Reported measurements

When Fe35Ni25Co15Cr20Al5 (polycrystal, fcc, annealed at 900 C for 100 h and 1000 C for 50 h) is measured, the unit cell is a = 3.586 Å.
When Al(PO3)3 (E form, hexagonal) is measured, the unit cell is a = 10.94 Å, c = 9.192 Å.
Researchers measured Pd20Sb7 (R-3, rhombohedral) and found that its unit cell is a = 11.734 Å, c = 11.021 Å.
When Pb24Ag24Sb72S144 (andorite VI (senandorite)) is measured, the unit cell is a = 13.02 Å, b = 19.18 Å, c = 25.48 Å.
Researchers measured CuCr2O4 (distorted spinel) and found that its unit cell is a = 8.532 Å.
Researchers measured Cu2GeTe3 (tetragonal, doubled c cell) and found that its unit cell is a = 5.956 Å, c = 11.852 Å.
When NiO is measured, the unit cell is a = 4.176 Å.
Researchers measured Na (bcc, 0 K) and found that its unit cell is a = 4.225 Å.
Researchers measured WSe2 (P63/mmc, 2H) and found that its unit cell is a = 3.282 Å, c = 12.937 Å.
When NpF3 (tysonite, cell with 2 formula units) is measured, the unit cell is a = 4.11 Å, c = 7.27 Å.
Researchers measured SnO2 (rutile) and found that its unit cell is a = 4.74 Å, c = 3.188 Å.
Researchers measured CaCuF4 (I4/mcm, KBrF4 type) and found that its unit cell is a = 5.377 Å, c = 10.32 Å.
When VSi2 is measured, the unit cell is a = 4.571 Å, c = 6.372 Å.
When (Zn(OH)2)3ZnSO4(H2O)5 (triclinic, some disorder) is measured, the unit cell is a = 8.354 Å, b = 8.35 Å, c = 11.001 Å.
When Ni3Si2 (Si2Ni3 type (oC80)) is measured, the unit cell is a = 12.23 Å, b = 10.81 Å.
When MoN (hexagonal) is measured, the unit cell is a = 5.737 Å, c = 5.619 Å.
When Mn(NH3)6(BF4)2 (Fm-3m, K2PtCl6 type (J1_1)) is measured, the unit cell is a = 11.39 Å.
When Cs2MoOCl5 (Fm-3m, K2PtCl6 type) is measured, the unit cell is a = 10.24 Å.
When CaF2 (fluorite) is measured, the unit cell is a = 5.46 Å.
When La2Be2O5 (monoclinic) is measured, the unit cell is a = 7.536 Å, b = 7.348 Å, c = 7.439 Å.
Researchers measured NbS2 (R3m, 3R) and found that its unit cell is a = 3.3 Å, c = 17.92 Å.
Researchers measured UPt (CrB type) and found that its unit cell is a = 3.721 Å, b = 10.772 Å, c = 4.41 Å.
When VN (Fm-3m, NaCl type) is measured, the unit cell is a = 4.17 Å.
When Ba2GeO4 (orthorhombic) is measured, the unit cell is a = 7.74 Å, b = 5.88 Å, c = 10.35 Å.